{"formula": "Al (approximate, electrode metal)", "source": "measured", "work function [eV]": 4.08}
{"formula": "Fe", "source": "measured", "work function [eV]": 4.4}
{"formula": "PtSi", "source": "measured", "work function [eV]": 4.97}
{"formula": "Hg (solid, 83 to 234 K)", "source": "measured", "work function [eV]": 4.49}
{"formula": "In", "source": "measured", "work function [eV]": 3.77}
{"formula": "Ge (approximate)", "source": "measured", "work function [eV]": 4.62}
{"formula": "C (thermionic (Richardson) value with fitted prefactor)", "source": "measured", "work function [eV]": 4.5}
{"formula": "Pd ((111) face)", "source": "measured", "work function [eV]": 5.6}
{"formula": "Gd (hcp)", "source": "measured", "work function [eV]": 3.1}
{"formula": "W (mean of literature values)", "source": "measured", "work function [eV]": 4.38}
{"formula": "W ((100) face)", "source": "measured", "work function [eV]": 4.66}
{"formula": "Si ((100) face, p-type)", "source": "measured", "work function [eV]": 4.91}
{"formula": "Cr", "source": "measured", "work function [eV]": 4.62}
{"formula": "Fe", "source": "measured", "work function [eV]": 4.7}
{"formula": "Cr", "source": "measured", "work function [eV]": 4.74}
{"formula": "Mo ((211) face, bcc, clean surface, relative to the tip's average work function)", "source": "measured", "work function [eV]": 4.6}
{"formula": "Mo (Richardson T^2 equation)", "source": "measured", "work function [eV]": 4.38}
{"formula": "Ta (average value)", "source": "measured", "work function [eV]": 4.13}
{"formula": "Re ((10-11) face, clean, annealed below 800 K, first of two surface structures; flat facet may raise measured value)", "source": "measured", "work function [eV]": 5.25}
{"formula": "C", "source": "measured", "work function [eV]": 4.39}
{"formula": "SrTiO3 ((111) face, ion-bombarded surface)", "source": "measured", "work function [eV]": 3.4}
{"formula": "W ((110) face, clean surface before Cs exposure)", "source": "measured", "work function [eV]": 5.25}
{"formula": "Cu (Fm-3m, (110) face, fcc)", "source": "measured", "work function [eV]": 4.45}
{"formula": "Pt (Richardson work function)", "source": "measured", "work function [eV]": 5.32}